Q: What density has been measured for Ni0.941Si0.059 (furnace-cooled from 1273 K, 293 K)?
A: 8.72 g/cm³.

Task: give the experimental result for SiC (ceramic, bulk density).
Answer: density 3.17 g/cm³

Q: What density has been measured for Ce2O2S (293 K)?
A: 6 g/cm³.

Q: What density has been measured for Al (polycrystal, hard drawn, electrical conductor grade)?
A: 2.7 g/cm³.

Q: What density has been measured for V (>99% purity)?
A: 6.1 g/cm³.

Q: What density has been measured for Ga (given as specific gravity)?
A: 5.904 g/cm³.

Task: give the experimental result for FeVO4 (crystalline phase).
Answer: density 3.65 g/cm³

Q: What density has been measured for PuOBr (P4/nmm, tetragonal, PbFCl type)?
A: 9.07 g/cm³.

Q: What density has been measured for Ta (polycrystal, hard drawn)?
A: 16.6 g/cm³.

Task: give the experimental result for Fe (ε, high-pressure phase, zero-pressure value, 300 K).
Answer: density 8.35 g/cm³

Task: give the experimental result for Ni3(AsO4)2 (P21/c, xanthiosite, calculated from X-ray cell).
Answer: density 5.388 g/cm³

Task: give the experimental result for Ti (99% Ti, 298 K).
Answer: density 4.5 g/cm³

Task: give the experimental result for CdAl2S4 (tetragonal, calculated from X-ray cell).
Answer: density 3.062 g/cm³

Q: What density has been measured for Ge2Sb2Te5 (approximate)?
A: 6.15 g/cm³.

Q: What density has been measured for Al2(PO4)(VO4)(H2O)6 (P2/m, metaschoderite, measured specific gravity)?
A: 1.88 g/cm³.

Q: What density has been measured for SiO2 (keatite (tetragonal), 293 K)?
A: 2.5 g/cm³.

Task: give the experimental result for ReAl12.
Answer: density 3.97 g/cm³

Task: give the experimental result for GeS2.
Answer: density 3.01 g/cm³

Q: What density has been measured for C60 (3D-polymerized fullerite, superhard, quenched after synthesis at 12.5 GPa and 1000 K)?
A: 3.1 g/cm³.

Task: give the experimental result for NaAl11O17 (P63/mmc, diaoyudaoite, X-ray density from cell).
Answer: density 3.21 g/cm³

Q: What density has been measured for TaH0.76?
A: 15.1 g/cm³.

Q: What density has been measured for TiSi (Pnma, FeB type)?
A: 4.34 g/cm³.

Task: give the experimental result for CsAl(SO4)2(H2O)12.
Answer: density 1.97 g/cm³

Task: give the experimental result for Cu3.71Ba4Ge2Te9 (orthorhombic, X-ray density).
Answer: density 5.854 g/cm³